| Material | E_g (eV) |
|---|---|
| Cu₂CdSiS₄ | 2.45 |
| CuGa0.75In0.25Se2 | 1.46 |
| CuTe₂Br | 1.2 |
| copper(I) iodide | 3.0 |